Reported measurements

formula & method & static permittivity \\
\hline
Bi4Ti3O12 (film, at 100 kHz, preferred c-axis orientation with minor a-axis component, along c) & experiment & 150 \\
Pb0.25Ca0.75(Mg0.3333Nb0.6667)O3 (ceramic, at 3.7 GHz) & experiment & 46 \\